Values from experiment

## Y3Fe5O12 (approximate, 298 K)
Lab-measured results
magnetic anisotropy constant: -0.0006 MJ/m³

## Mn0.58Zn0.38Fe2.04O4 (295 K)
Lab-measured results
magnetic anisotropy constant: -0.0002 MJ/m³

## Y1.0Lu0.7Sm0.5Ca0.8Ge0.8Fe4.2O12 (Ia-3d, film, garnet, uniaxial growth-induced Ku, (111) epitaxial film, along [111])
Lab-measured results
magnetic anisotropy constant: 0.0036 MJ/m³

## Co (P63/mmc, hcp, uniaxial Ku1, 298 K)
Lab-measured results
magnetic anisotropy constant: 0.412 MJ/m³

## Co (hcp, 4.2 K)
Lab-measured results
magnetic anisotropy constant: 0.8 MJ/m³

## Fe0.8Si0.2 (bcc, K1, approximate value)
Lab-measured results
magnetic anisotropy constant: 0.008 MJ/m³

## Fe7Se8 (NiAs type)
Lab-measured results
magnetic anisotropy constant: 0.25 MJ/m³

## Mn0.61Zn0.35Fe2.04O4 (Fd-3m, spinel, 300 K)
Lab-measured results
magnetic anisotropy constant: 0.000332 MJ/m³

## Fe0.50Ni0.05Pt0.45 (P4/mmm, film, L1_0, 298 K)
Lab-measured results
magnetic anisotropy constant: 4.4 MJ/m³

## Mn0.98Fe1.86O4 (cubic ferrite, 77 K)
Lab-measured results
magnetic anisotropy constant: -0.024 MJ/m³

## FePt (P4/mmm, film, L1_0, K1, chemical order 0.8-0.9, on MgO single-crystal substrate)
Lab-measured results
magnetic anisotropy constant: 4 MJ/m³

## Mg0.94Fe2.06O4 (high saturation magnetisation sample, 298 K)
Lab-measured results
magnetic anisotropy constant: -0.0042 MJ/m³

## BaFe17CoO27 (K1, hexagonal ferrite, 298 K)
Lab-measured results
magnetic anisotropy constant: 0.02 MJ/m³

## Mn0.90Co0.10Fe2O4 (Fd-3m, spinel, K1, 290 K)
Lab-measured results
magnetic anisotropy constant: 0.00373 MJ/m³

## FeNi (P4/mmm, AuCu structure (ordered), K1 of whole specimen with mixed c-axis variants (60% along [100], 20% [010], 20% [001]), neutron irradiated at 295 C in a field; K2 = 2.3e6 erg/cm3, along [100])
Lab-measured results
magnetic anisotropy constant: 0.32 MJ/m³

## Er3Fe5O12 (Ia-3d, garnet, K1, 300 K)
Lab-measured results
magnetic anisotropy constant: -0.0006 MJ/m³

## Co5La (298 K)
Lab-measured results
magnetic anisotropy constant: 5.9 MJ/m³

## Co (P63/mmc, hcp, Ku1, uniaxial, 298 K)
Lab-measured results
magnetic anisotropy constant: 0.53 MJ/m³

## Sm3Fe5O12 (Ia-3d, garnet, 300 K)
Lab-measured results
magnetic anisotropy constant: -0.0025 MJ/m³

## Gd (hcp, 4.2 K)
Lab-measured results
magnetic anisotropy constant: -0.085 MJ/m³

## LaCo5 (hexagonal, uniaxial Ku, from extrapolated anisotropy field)
Lab-measured results
magnetic anisotropy constant: 6.3 MJ/m³

## Sm2Fe17N3 (rhombohedral)
Lab-measured results
magnetic anisotropy constant: 8.6 MJ/m³

## Fe0.35Ni0.65 (293 K)
Lab-measured results
magnetic anisotropy constant: 0.0015 MJ/m³

## BaCo2Fe16O27 (K1, hexagonal ferrite, 298 K)
Lab-measured results
magnetic anisotropy constant: -0.19 MJ/m³